composition, source, hole mobility [cm²/(V s)]
TlSe (298 K), lab-measured, 20
"Si (low field, lightly doped, approximate, 298 K)", lab-measured, 500
BP (300 K), lab-measured, 70
Sb2Te3 (298 K), lab-measured, 300
"CdTe (zincblende, drift, 300 K)", lab-measured, 100
"Ge (approximate, 300 K)", lab-measured, 1900
Bi2Te3 (298 K), lab-measured, 515
"Si (film, 4e+16 carriers per cm³, p-type, Ga-doped, LPE from In at 920 C)", lab-measured, 207